compound & method & volume thermal expansion coefficient [10⁻⁶/K] \\
\hline
Ta (bcc) & experiment & 19.2 \\
SiI4 (78 to 194 K) & experiment & 300 \\
TlBr (Pm-3m, CsCl type, 300 K) & experiment & 169.9 \\
Mn3Al2(SiO4)3 (garnet (spessartite), 673 K) & experiment & 28 \\
Mg2SiO4 (β, 300 K) & experiment & 20.63 \\
(NH4)4P2O7 (mean over range, 78 to 291 K) & experiment & 60 \\
Ca6Al2(SO4)3(OH)12(H2O)26 (ettringite) & experiment & 106 \\
Ca0.5Ti2(PO4)3 (powder, NZP type, 298 to 1273 K) & experiment & 15.41 \\
As2O5 (273 to 323 K) & experiment & 110 \\
POBr3 (90 to 194 K) & experiment & 240 \\
Mn3Al2Si3O12 (spessartine garnet, 292 to 973 K) & experiment & 17.2 \\
Mo (Im-3m, bcc, solid at melting point, 2896 K) & experiment & 33.5 \\